{"formula": "Si (acceptor, defect configuration uncertain, for Ni)", "source": "experimental", "defect level above the valence band [eV]": 0.21}
{"formula": "Ge (donor, Au0/Au+, substitutional site, for Au)", "source": "experimental", "defect level above the valence band [eV]": 0.04}
{"formula": "GaP (acceptor, approximate, for Mn)", "source": "experimental", "defect level above the valence band [eV]": 0.4}
{"formula": "GaAs (double donor, upper of two levels, for As antisite on Ga site)", "source": "experimental", "defect level above the valence band [eV]": 0.7}
{"formula": "Si (donor, p-type Si:B, for CrB pair)", "source": "experimental", "defect level above the valence band [eV]": 0.28}
{"formula": "GaAs (double donor, +/++ transition, p-type Zn-doped, for As antisite)", "source": "experimental", "defect level above the valence band [eV]": 0.52}
{"formula": "CoO (second ionisation of acceptor (-/2-), enthalpy from high-temperature defect equilibria, for Co vacancy)", "source": "experimental", "defect level above the valence band [eV]": 0.65}
{"formula": "Si (donor, 0/+ transition, activation energy for hole emission, p-type, for vacancy)", "source": "experimental", "defect level above the valence band [eV]": 0.057}
{"formula": "ZnSe (second acceptor level (=/-), for Zn vacancy)", "source": "experimental", "defect level above the valence band [eV]": 0.66}
{"formula": "GaAs (shallow acceptor ionization energy, for Zn)", "source": "experimental", "defect level above the valence band [eV]": 0.03}
{"formula": "GaAs (film, n-type epitaxial layer, for Cr, 300 K)", "source": "experimental", "defect level above the valence band [eV]": 0.78}
{"formula": "Si (acceptor, substitutional, ionisation energy, for In)", "source": "experimental", "defect level above the valence band [eV]": 0.16}